Laboratory data

As measured, (Pb0.94Sr0.06)(Ti0.47Zr0.53)O3 (ceramic, perovskite, poled ceramic, 298 K) is found to have a piezoelectric coefficient d31 of -123 pC/N.
As measured, ZnO (303 K) is found to have a piezoelectric coefficient d31 of -5 pC/N.
As measured, PbTiO3 (298 K) is found to have a piezoelectric coefficient d31 of -4.2 pC/N.
LiTaO3 (trigonal (3m)) was studied experimentally, and its piezoelectric coefficient d31 equals -3 pC/N.
PbTiO3 (ceramic, poled ceramic, 298 K) was studied experimentally, and its piezoelectric coefficient d31 equals -6.1 pC/N.
LiNbO3 (corundum, 298 K) was studied experimentally, and its piezoelectric coefficient d31 equals -1 pC/N.
As measured, Pb0.6Ba0.4Nb2O6 (ceramic, poled, low signal, 298 K) is found to have a piezoelectric coefficient d31 of -90 pC/N.
As measured, Pb0.99Mo0.01Zr0.62Ti0.37O3 (ceramic, sintered in oxygen, poled at 4 MV/m) is found to have a piezoelectric coefficient d31 of -40 pC/N.
Li2SO4(H2O) (monoclinic, unique axis taken as z, 293 K) was studied experimentally, and its piezoelectric coefficient d31 equals -1.3 pC/N.
PbMg0.2233Nb0.4467Ti0.33O3 (poled, small signal, laboratory grade) was studied experimentally, and its piezoelectric coefficient d31 equals -1340 pC/N.
As measured, NH4B5O8(H2O)4 is found to have a piezoelectric coefficient d31 of -6.6 pC/N.
As measured, LiTaO3 is found to have a piezoelectric coefficient d31 of -2 pC/N.
As measured, Pb(Zr0.54Ti0.46)O3 (ceramic, perovskite, poled ceramic, 298 K) is found to have a piezoelectric coefficient d31 of -60 pC/N.